Reported measurements

As measured, V (300 K) is found to have a heat capacity of 24.51 J/(mol K).
As measured, Mg3Si4O10(OH)2 (298.15 K) is found to have a heat capacity of 321.7 J/(mol K).